Experimental results

InSb (from single-crystal elastic constants, 77.6 K) was studied experimentally, and its bulk modulus equals 47.9 GPa.

GeO2 (amorphous) was studied experimentally, and its bulk modulus equals 23.9 GPa.